Experimental results

- Ge: heat of fusion (lab-measured) 34 kJ/mol